{"formula": "K2Pb2O3", "source": "experimental", "density [g/cm³]": 5.98}
{"formula": "Ca3Si2O7 (P21/c, rankinite, directly measured)", "source": "experimental", "density [g/cm³]": 2.97}
{"formula": "AmH2 (cubic, 298 K)", "source": "experimental", "density [g/cm³]": 10.7}
{"formula": "Cr2S3 (at STP)", "source": "experimental", "density [g/cm³]": 3.8}
{"formula": "ZnMn2O4 (I41/amd, hetaerolite, calculated from X-ray cell)", "source": "experimental", "density [g/cm³]": 5.23}
{"formula": "Nd4(GeS4)3 (trigonal, calculated from X-ray cell)", "source": "experimental", "density [g/cm³]": 4.606}
{"formula": "Na2Mn(SeO4)2(H2O)2 (P21/c)", "source": "experimental", "density [g/cm³]": 3.255}
{"formula": "N2H4(HCl)2 (cubic)", "source": "experimental", "density [g/cm³]": 1.42}
{"formula": "Tl2S5 (P212121, orthorhombic)", "source": "experimental", "density [g/cm³]": 5.19}
{"formula": "NaK3Sn3Se8 (tetragonal)", "source": "experimental", "density [g/cm³]": 4.155}
{"formula": "Ca2Al(OH)6(SO4)0.5(H2O)3 (R-3, kuzelite)", "source": "experimental", "density [g/cm³]": 2.02}
{"formula": "H3BO3 (triclinic, given as specific gravity)", "source": "experimental", "density [g/cm³]": 1.47}
{"formula": "K2TiF6 (trigonal, 288 K)", "source": "experimental", "density [g/cm³]": 3.012}
{"formula": "Na3As", "source": "experimental", "density [g/cm³]": 2.36}
{"formula": "TiO2 (P42/mnm, rutile)", "source": "experimental", "density [g/cm³]": 4.2}
{"formula": "SiO2 (α-quartz, 298 K)", "source": "experimental", "density [g/cm³]": 2.65}